Reported measurements

When Ge (donor, electron-irradiated, for self-interstitial) is measured, the defect level below the conduction band is 0.04 eV. When Si (for Ti) is measured, the defect level below the conduction band is 0.28 eV. When Ge (donor, for O) is measured, the defect level below the conduction band is 0.01 eV. When Si (for Au-Au pair) is measured, the defect level below the conduction band is 0.44 eV. Researchers measured Si (n-type, electron irradiated at 23 K, for vacancy-phosphorus pair, 21 K) and found that its defect level below the conduction band is 0.43 eV. When ZnSiP2 (I-42d, donor, for Al) is measured, the defect level below the conduction band is 0.041 eV. Researchers measured SiC (P63mc, 4H, charge transition (+1/0), irradiated, for carbon vacancy-carbon antisite pair) and found that its defect level below the conduction band is 1.1 eV. Researchers measured Si (shallower divacancy level, As-implanted n-type, for divacancy) and found that its defect level below the conduction band is 0.23 eV. When SrSi2O2N2 (electron trap, 3+/2+ transition, Sr site, for Tm) is measured, the defect level below the conduction band is 1.55 eV. When Ge (acceptor, activation energy for electron emission, tentative assignment, for divacancy) is measured, the defect level below the conduction band is 0.29 eV. Researchers measured Si (donor, for Mg) and found that its defect level below the conduction band is 0.1068 eV. Researchers measured Si (acceptor, for vacancy) and found that its defect level below the conduction band is 0.11 eV. Researchers measured Ge (acceptor, second level, Au-/Au2-, substitutional, for Au, 77 K) and found that its defect level below the conduction band is 0.2 eV. Researchers measured CdSe (hexagonal, Fe2+ d level, substitutional on cation site, for Fe) and found that its defect level below the conduction band is 1.2 eV. When SiC (R3m, 21R, donor, thermal ionization energy at nitrogen concentration about 3e18 cm-3, for N) is measured, the defect level below the conduction band is 0.04 eV. Researchers measured Si ((-/2-), DLTS activation energy, for CuH2 complex) and found that its defect level below the conduction band is 0.254 eV. Researchers measured Si (for vacancy-P complex (E center)) and found that its defect level below the conduction band is 0.43 eV. When Si (donor, interstitial (uncertain), for Re) is measured, the defect level below the conduction band is 0.35 eV. When GaAs0.55P0.45 (donor, for S) is measured, the defect level below the conduction band is 0.21 eV. Researchers measured GaAs (acceptor, Cr d4/d3 level, optical threshold, semi-insulating sample, for Cr, 77 K) and found that its defect level below the conduction band is 0.73 eV. Researchers measured Si (acceptor, substitutional Pt, for Pt) and found that its defect level below the conduction band is 0.23 eV. Researchers measured Si (for V) and found that its defect level below the conduction band is 0.17 eV. Researchers measured Si (acceptor (-/0), for B interstitial) and found that its defect level below the conduction band is 0.37 eV. When Cd0.8Zn0.2Te (donor, V_Te+, attributed, for Te vacancy) is measured, the defect level below the conduction band is 1.1 eV. Researchers measured ZnO (acceptor, Zn site, for Ag) and found that its defect level below the conduction band is 0.23 eV. Researchers measured GaP (isoelectronic trap, nearest-neighbour complex, for Zn-O pair) and found that its defect level below the conduction band is 0.3 eV. Researchers measured Si (probably acceptor, for Co-H complex) and found that its defect level below the conduction band is 0.17 eV. Researchers measured CaGa2S4 (2+ ground state, optical photoionization threshold, for Eu, 300 K) and found that its defect level below the conduction band is 2.35 eV. Researchers measured SiC (P63mc, 6H, deep donor, V4+ (3d1), for V) and found that its defect level below the conduction band is 1.48 eV. Researchers measured Si (donor, for Fe) and found that its defect level below the conduction band is 0.75 eV. When Si (donor, (0/+) transition, for B interstitial) is measured, the defect level below the conduction band is 0.13 eV. When Si (for Sb-vacancy pair) is measured, the defect level below the conduction band is 0.44 eV.